Measured properties

When Bi2Te3 (n-type, 300 K) is measured, the thermal conductivity is 1.45 W/(m K).
Researchers measured YAlO3 (orthorhombic) and found that its thermal conductivity is 11 W/(m K).
When Cu (pure, 300 K) is measured, the thermal conductivity is 394 W/(m K).
Researchers measured Tm (along c, 200 K) and found that its thermal conductivity is 23.5 W/(m K).
When Ni (373 K) is measured, the thermal conductivity is 82.6 W/(m K).
When Al (83 K) is measured, the thermal conductivity is 418 W/(m K).
Researchers measured CdSe (P63mc, hexagonal, along a) and found that its thermal conductivity is 6.2 W/(m K).
When CaCO3 (crystalline state, 273 K) is measured, the thermal conductivity is 4.78 W/(m K).
Researchers measured Zn4Sb3 (p-type, 670 K) and found that its thermal conductivity is 0.67 W/(m K).
Researchers measured In and found that its thermal conductivity is 85.8 W/(m K).
Researchers measured BeO (ceramic, 99.5% BeO, 298 K) and found that its thermal conductivity is 255 W/(m K).
When TiO1.04 (373 K) is measured, the thermal conductivity is 3.6 W/(m K).
When Se (A8, along c) is measured, the thermal conductivity is 4.52 W/(m K).
Researchers measured Al (Fm-3m, 500 K) and found that its thermal conductivity is 237 W/(m K).
When Sm2YbTaO7 (ceramic, mean over range, 293 to 1473 K) is measured, the thermal conductivity is 0.45 W/(m K).
When Ag (99.98% pure, 291 K) is measured, the thermal conductivity is 420.9 W/(m K).
Researchers measured Na (273 K) and found that its thermal conductivity is 136 W/(m K).
Researchers measured ZnSnAs2 (298 K) and found that its thermal conductivity is 5.8 W/(m K).
When Si is measured, the thermal conductivity is 163.3 W/(m K).
Researchers measured B4C (ceramic, 2-5% porosity, 1273 K) and found that its thermal conductivity is 21 W/(m K).
When UO2 (ceramic, 673 K) is measured, the thermal conductivity is 5.5 W/(m K).
Researchers measured In1.81Sn0.19O3 (film, bixbyite, 200 nm polycrystalline film, through thickness, sputtered in 5.0% O2, composition from target) and found that its thermal conductivity is 4 W/(m K).
Researchers measured BeO (ceramic, 298 K) and found that its thermal conductivity is 290 W/(m K).
When W (bcc) is measured, the thermal conductivity is 163.3 W/(m K).